Values from experiment

formula & method & unit cell \\
\hline
Ca2Fe1.5Mn0.5O5.5 (brownmillerite, oxygen content approximate) & experiment & a = 5.473 Å, b = 14.895 Å, c = 5.384 Å \\
Na2ZrSi4O11 (vlasovite, triclinic, below 29 C) & experiment & a = 10.96 Å, b = 10.01 Å, c = 8.53 Å \\
GdNi0.6Ga3.4 (I4/mmm, BaAl4 type) & experiment & a = 4.19 Å, c = 9.938 Å \\
Cu0.5Fe1.25Sn1.25S4 & experiment & a = 10.35 Å \\
MnSe (Fm-3m, alpha, NaCl type, 450 K) & experiment & a = 5.475 Å \\
MoS2 (bulk) & experiment & a = 3.16 Å \\
(NH4)0.22TiS2 (R-3m) & experiment & a = 3.418 Å, c = 41.81 Å \\
Fe2C (η) & experiment & a = 4.3 Å, b = 4.7 Å, c = 2.83 Å \\
Ca5(SiO4)2SO4 (silicocarnotite type) & experiment & a = 10.182 Å, b = 15.398 Å, c = 6.85 Å \\
KH2AsO4 (298 K) & experiment & c = 7.163 Å \\
Am2CoGa8 (P4/mmm, Ho2CoGa8 type) & experiment & a = 4.255 Å, c = 11.165 Å \\
RbZn(HSeO3)2Br & experiment & a = 6.528 Å, b = 6.218 Å, c = 10.743 Å \\